As measured, BeAl2O4 (chrysoberyl, mean over octahedral M2 site, for Al-O) is found to have a bond length of 1.938 Å.

As measured, Na (Im-3m, bcc, for Na-Na, 298 K) is found to have a bond length of 3.716 Å.

CoF2 (P42/mnm, rutile, two equal bonds of MX6 octahedron, for Co-F) was studied experimentally, and its bond length equals 2.027 Å.

As measured, Al2ZnO4 (Fd-3m, spinel, for Al-O) is found to have a bond length of 1.91 Å.

As measured, K2Se (for K-Se) is found to have a bond length of 3.32 Å.

Ca2SiB5O9(OH)5 (P21/c, howlite, shortest Si-O, for Si-O) was studied experimentally, and its bond length equals 1.62 Å.

As measured, BeCu (Pm-3m, CsCl type, for Be-Cu) is found to have a bond length of 2.33 Å.

Ni2SiO4 (Pnma, olivine, M1 site, mean of six, for Ni-O) was studied experimentally, and its bond length equals 2.078 Å.

TeF4 (P212121, shortest terminal Te-F bond, for Te-F) was studied experimentally, and its bond length equals 1.8 Å.

As measured, BaCu2P4 (Fddd, for Cu-P) is found to have a bond length of 2.328 Å.

Ga2O3 (β, octahedral Ga, for Ga-O) was studied experimentally, and its bond length equals 2 Å.

YBa2Cu3O6.91 (Pmmm, orthorhombic, Cu(1)-O(1), chain Cu to apical O, for Cu-O) was studied experimentally, and its bond length equals 1.85 Å.

CuCl2 (four short bonds of distorted octahedron, for Cu-Cl) was studied experimentally, and its bond length equals 2.3 Å.

NaMnSb (P4/nmm, Cu2Sb type, for Mn-Sb) was studied experimentally, and its bond length equals 2.79 Å.

As measured, Mn3Zn0.96N (Pm-3m, polycrystal, antiperovskite, for Mn-N, 295 K) is found to have a bond length of 1.9499 Å.

As measured, BaF2 (Fm-3m, fluorite, for Ba-F) is found to have a bond length of 2.7 Å.

PtAs2 (for Pt-As) was studied experimentally, and its bond length equals 2.49 Å.

Li (Im-3m, bcc, for Li-Li) was studied experimentally, and its bond length equals 3.023 Å.

As measured, Mn2GeO4 (Pbam, delta, Sr2PbO4 type, average over octahedron, for Ge-O) is found to have a bond length of 1.95 Å.

TaF5 (NbF5 type, monoclinic, terminal F, average, for Ta-F) was studied experimentally, and its bond length equals 1.77 Å.

As measured, K2PbNi(NO2)6 (for Ni-N) is found to have a bond length of 2.08 Å.

As measured, Rb (for Rb-Rb, 298 K) is found to have a bond length of 4.941 Å.

As measured, TiO2 (P42/mnm, rutile, two longer bonds of octahedron, for Ti-O) is found to have a bond length of 1.99 Å.

SnS (mean over 3-coordinate Sn(II), for Sn-S) was studied experimentally, and its bond length equals 2.66 Å.

As measured, NbPSe (for Nb-P) is found to have a bond length of 2.63 Å.

As measured, NaTaN2 (R-3m, mean over coordination shell, for Na-N) is found to have a bond length of 2.51 Å.

As measured, InSb (sphalerite, for In-Sb) is found to have a bond length of 2.79 Å.

CoFe2O4 (Fd-3m, spinel, octahedral B site, mixed cation occupancy, for (Co,Fe)-O) was studied experimentally, and its bond length equals 2.029 Å.

PtCl4(SCl2)2 (P21/c, for Pt-S) was studied experimentally, and its bond length equals 2.36 Å.

ErBa2Cu3O6.99 (Pmmm, orthorhombic, Ba-O(3), for Ba-O) was studied experimentally, and its bond length equals 2.988 Å.

As measured, MgCr2O4 (magnesiochromite, mean of six cation-oxygen distances in octahedral site, for Cr-O) is found to have a bond length of 1.994 Å.

As measured, Ti2AlC (211 MAX phase, for Ti-C, 10 K) is found to have a bond length of 2.116 Å.